Values from experiment

Pb0.9Bi0.1 (tunnelling) by measurement -> electron–phonon coupling constant 1.7
Zr0.93Rh0.07 (bcc, McMillan) by measurement -> electron–phonon coupling constant 0.8
Nb3Al (A-15, McMillan) by measurement -> electron–phonon coupling constant 1.6
Tl (recommended thermodynamic lambda) by measurement -> electron–phonon coupling constant 0.8
Cr by measurement -> electron–phonon coupling constant 0.13
Zr0.5Nb0.5 (bcc, from Tc and Debye temperature, mu* = 0.13 assumed, McMillan) by measurement -> electron–phonon coupling constant 0.88
Mo0.221Re0.222Ru0.278Pd0.102Pt0.183 (P63/mmc, hcp) by measurement -> electron–phonon coupling constant 0.47
W (film, from electron relaxation time, Debye phonon spectrum assumed, 298 K) by measurement -> electron–phonon coupling constant 0.26
Sn0.9Cu0.1 (amorphous) by measurement -> electron–phonon coupling constant 1.8
NbSe2 (P63/mmc, 2H) by measurement -> electron–phonon coupling constant 0.74
Au (recommended thermodynamic lambda) by measurement -> electron–phonon coupling constant 0.17
Ga (crystalline state) by measurement -> electron–phonon coupling constant 0.42
Nb3Ge (Pm-3n, film, A15) by measurement -> electron–phonon coupling constant 1.6
Ta0.08Nb0.08Hf0.28Zr0.28Ti0.28 (McMillan) by measurement -> electron–phonon coupling constant 0.73
Zr70Pd30 (amorphous, from McMillan equation with mu* = 0.13, McMillan) by measurement -> electron–phonon coupling constant 0.61